When InAs is measured, the pressure derivative of the bulk modulus is 5. Researchers measured Pt and found that its pressure derivative of the bulk modulus is 5.2. Researchers measured Li and found that its pressure derivative of the bulk modulus is 3.5. Researchers measured Ca3Al2Si3O12 (Ia-3d, powder, grossular, bulk modulus fixed at 168.4 GPa) and found that its pressure derivative of the bulk modulus is 6.1. Researchers measured CsCl and found that its pressure derivative of the bulk modulus is 5.5. Researchers measured Pu (ambient-pressure phase) and found that its pressure derivative of the bulk modulus is 10. When TlBr (Pm-3m, CsCl structure, isothermal, converted from adiabatic value, 300 K) is measured, the pressure derivative of the bulk modulus is 7.5. Researchers measured LiF and found that its pressure derivative of the bulk modulus is 3.5. When CsCl (Pm-3m, CsCl structure) is measured, the pressure derivative of the bulk modulus is 6. Researchers measured GaSb (F-43m, zincblende) and found that its pressure derivative of the bulk modulus is 4.8. Researchers measured AlSb (4-coordinate) and found that its pressure derivative of the bulk modulus is 5.3. When CsI (Pm-3m, CsCl structure, isothermal pressure derivative of adiabatic modulus, 298 K) is measured, the pressure derivative of the bulk modulus is 5.3. When FeF2 is measured, the pressure derivative of the bulk modulus is 4.6. When GaSb (298 K) is measured, the pressure derivative of the bulk modulus is 4.7. When Au is measured, the pressure derivative of the bulk modulus is 5.5. Researchers measured Au (isothermal, 298 K) and found that its pressure derivative of the bulk modulus is 6.5. When CuMoO4 (P-1, powder, γ, third-order Birch-Murnaghan fit) is measured, the pressure derivative of the bulk modulus is 3.1. When Ca3Al2Si3O12 (grossular, adiabatic, 298 K) is measured, the pressure derivative of the bulk modulus is 4.3. When Mg0.9Fe0.1SiO3 (orthorhombic perovskite, isothermal, third-order Birch-Murnaghan fit, no pressure medium, 298 K) is measured, the pressure derivative of the bulk modulus is 3.9. When NaAl3Si3O10(OH)2 (paragonite) is measured, the pressure derivative of the bulk modulus is 5.5. Researchers measured CsBr (CsCl structure, from pressure derivatives of single-crystal elastic constants) and found that its pressure derivative of the bulk modulus is 5.7. When BeO is measured, the pressure derivative of the bulk modulus is 4.5. When InN (P63mc, wurtzite) is measured, the pressure derivative of the bulk modulus is 4.1. Researchers measured Si3N4 (Fd-3m, cubic spinel, isentropic, Birch-Murnaghan fit to shock data, zero-pressure density assumed) and found that its pressure derivative of the bulk modulus is 3.